Laboratory data

Researchers measured Al2O3 (fibre) and found that its linear thermal expansion coefficient is 7 10⁻⁶/K.
Researchers measured V3Si (cubic, 893 to 1093 K) and found that its linear thermal expansion coefficient is 12 10⁻⁶/K.
Researchers measured TiNi (Pm-3m, B2 austenite) and found that its linear thermal expansion coefficient is 10 10⁻⁶/K.
Researchers measured U0.025Zr0.975C0.958 (ceramic, 300 to 2400 K) and found that its linear thermal expansion coefficient is 7.8 10⁻⁶/K.
Researchers measured WB4 and found that its linear thermal expansion coefficient is 5.8 10⁻⁶/K.
When CaGeO3 (perovskite, along a, 295 to 520 K) is measured, the linear thermal expansion coefficient is 13.8 10⁻⁶/K.
Researchers measured HgI2 (along a) and found that its linear thermal expansion coefficient is 11 10⁻⁶/K.
Researchers measured Th and found that its linear thermal expansion coefficient is 11.15 10⁻⁶/K.
When Al2O3 is measured, the linear thermal expansion coefficient is 9.01 10⁻⁶/K.
When ZrB2 (P6/mmm, AlB2 type) is measured, the linear thermal expansion coefficient is 6.8 10⁻⁶/K.
Researchers measured Ni (298 to 573 K) and found that its linear thermal expansion coefficient is 14.4 10⁻⁶/K.
Researchers measured U (β, along a, 293 to 973 K) and found that its linear thermal expansion coefficient is 23 10⁻⁶/K.